compound	transition pressure (lab-measured) [GPa]
TmVO4 (to scheelite phase)	8.8
AgI (I, to III, 378 K)	0.29
Si (I41/amd, beta-tin, to Imma, on pressure increase, 298 K)	13.2
CsPbBr3 (Pnma, high-pressure orthorhombic Pbnm, to amorphous)	2.4
ZnSiO3 (P21/c, P21/c clinopyroxene, to high-pressure C2/c clinopyroxene, from unit-cell discontinuity)	5.1
TlSe (I4/mcm, polycrystal, TlSe type, to CsCl type)	21
NaAlSi3O8 (intermediate albite, to amorphous, onset of irreversible amorphization, static compression in KBr, uncertainty 4 GPa, 300 K)	24
Br2 (diatomic molecular crystal, to monoatomic metallic crystal)	80